{"formula": "BaSiO3(H2O)6 (at 589 nm, orthorhombic, approximate, middle principal value)", "source": "measured", "refractive index": 1.5}
{"formula": "Mn3Al2(SiO4)3 (Ia-3d, at 589 nm, spessartine, approximate)", "source": "measured", "refractive index": 1.8}
{"formula": "Si (at 633 nm, 300 K)", "source": "measured", "refractive index": 3.9}
{"formula": "Mg4(CO3)3(OH)2(H2O)3 (at 589 nm, hydromagnesite, middle principal value)", "source": "measured", "refractive index": 1.5}
{"formula": "NH4H2PO4 (at 400 nm, relative to vacuum, along c, 298 K)", "source": "measured", "refractive index": 1.5}
{"formula": "ScPO4(H2O)2 (at 589 nm, kolbeckite, least principal value)", "source": "measured", "refractive index": 1.6}
{"formula": "Co3(AsO4)2(H2O)8 (at 589 nm, greatest principal value)", "source": "measured", "refractive index": 1.7}
{"formula": "NiSO4(H2O)6 (at 589 nm, least principal value)", "source": "measured", "refractive index": 1.5}
{"formula": "CaTiO3 (at 589 nm)", "source": "measured", "refractive index": 2.4}
{"formula": "BaFe2TiSi2O9 (at 589 nm, bafertisite, least principal value)", "source": "measured", "refractive index": 1.8}
{"formula": "K2Cr2O7 (P-1, at 589 nm, α, greatest principal value)", "source": "measured", "refractive index": 1.8}
{"formula": "Ca2FeMn3Si6O18 (at 589 nm, greatest principal value)", "source": "measured", "refractive index": 1.7}
{"formula": "NaH (at 589 nm, 298 K)", "source": "measured", "refractive index": 1.5}
{"formula": "CaTiSiO5 (at 589 nm, titanite, middle principal value)", "source": "measured", "refractive index": 1.9}
{"formula": "CdS (at 530 nm)", "source": "measured", "refractive index": 2.6}
{"formula": "PbNb4O11 (at 632.8 nm, along c, 298 K)", "source": "measured", "refractive index": 2.4}
{"formula": "CaMgSi2O6 (at 589 nm, diopside, middle principal value)", "source": "measured", "refractive index": 1.7}
{"formula": "K2Ni(SO4)2(H2O)6 (at 589 nm, monoclinic, middle principal value)", "source": "measured", "refractive index": 1.5}
{"formula": "KH2PO4 (I-42d, tetragonal, in the basal plane)", "source": "measured", "refractive index": 1.5}
{"formula": "Hg2Cl2 (at 671 nm, calomel, along c)", "source": "measured", "refractive index": 2.6}
{"formula": "Ca(UO2)2V2O8(H2O)4 (at 589 nm, tyuyamunite, greatest principal value)", "source": "measured", "refractive index": 1.9}
{"formula": "Ba2NaNb5O15 (at 633 nm, mm2, along c)", "source": "measured", "refractive index": 2.2}
{"formula": "NaCl (at 589 nm, natural crystal, 293 K)", "source": "measured", "refractive index": 1.5}
{"formula": "Si3N4 (amorphous, film, at 488 nm)", "source": "measured", "refractive index": 2}